In the laboratory, KNO2 (monoclinic) shows a formation enthalpy of -354 kJ/mol.

In the laboratory, ErCl3 (298 K) shows a formation enthalpy of -970 kJ/mol.